Laboratory data

composition	linear thermal expansion coefficient (measured) [10⁻⁶/K]
SiC (ceramic, sintered with Al2O3 additive, high-purity beta-SiC powder, 298 K)	2.6